| compound | pressure derivative of the bulk modulus, experimental |
|---|---|
| KBr (isothermal, 298 K) | 5.6 |
| ZnF2 (P42/mnm, rutile, adiabatic modulus, Hill average from single-crystal elastic constants, 296 K) | 4.5 |
| TlCdF3 (Pm-3m, perovskite (cubic), adiabatic modulus, 298 K) | 7.6 |
| MgSiO3 (R-3, akimotoite, isothermal, from P-V-T fit) | 5.1 |
| AgBr (adiabatic, 195 K) | 6.3 |
| HNO3 (solid) | 9.5 |
| Fe (P63/mmc, ε (hcp), Vinet EOS fit, high-pressure phase extrapolated to zero pressure, 300 K) | 5.8 |
| Sr (isothermal) | 2.5 |
| RbCl (298 K) | 5.4 |
| BP (diamond-like) | 3.2 |
| CaF2 (fluorite) | 5.2 |
| Mo (Im-3m, polycrystal, bcc) | 4.4 |
| MgSiO3 (R-3, polycrystal, akimotoite (ilmenite type), third-order Birch-Murnaghan fit with bulk modulus fixed at 210 GPa, 298 K) | 5.6 |
| Al2O3 (α, 298 K) | 5 |
| HgI2 (hexagonal) | 7.7 |
| SiO2 (P41212, α-cristobalite (cristobalite I)) | 9 |